composition & method & elastic constant C11 [GPa] \\
\hline
SrF2 (300 K) & experiment & 123.5 \\
LiIO3 (α, hexagonal) & experiment & 82.5 \\
Ni (fcc) & experiment & 245 \\
Gd3Ga5O12 (Ia-3d, garnet, sample labelled [100], 293 K) & experiment & 285.7 \\